{"formula": "SrBr2(H2O)6", "source": "experimental", "melting point [°C]": 88}
{"formula": "POF2Cl", "source": "experimental", "melting point [°C]": -96.4}
{"formula": "Ta0.8Zr0.2C (maximum of solid-solution melting curve)", "source": "experimental", "melting point [°C]": 3940}
{"formula": "Fe0.88Ge0.12 (bcc, solidus temperature)", "source": "experimental", "melting point [°C]": 1347}
{"formula": "XeF2SbF5", "source": "experimental", "melting point [°C]": 161}
{"formula": "KNa2 (incongruent)", "source": "experimental", "melting point [°C]": 6.6}
{"formula": "Na2SiO3(H2O)9", "source": "experimental", "melting point [°C]": 47.2}
{"formula": "ZrO2", "source": "experimental", "melting point [°C]": 2680}
{"formula": "Ni (polycrystal, electroformed, 99.8% pure)", "source": "experimental", "melting point [°C]": 1455}
{"formula": "Mn23C6 (approximate)", "source": "experimental", "melting point [°C]": 1010}
{"formula": "Li2BeF4", "source": "experimental", "melting point [°C]": 475}
{"formula": "Al2O3 (trigonal, approximate, 99%+ purity)", "source": "experimental", "melting point [°C]": 2040}
{"formula": "B", "source": "experimental", "melting point [°C]": 2078}
{"formula": "BaZnF4 (Cmc21)", "source": "experimental", "melting point [°C]": 745}
{"formula": "Pb (fcc)", "source": "experimental", "melting point [°C]": 327.43}
{"formula": "Gd3Sc2Ga3O12 (garnet, Nd-doped, 2e20 cm-3)", "source": "experimental", "melting point [°C]": 1850}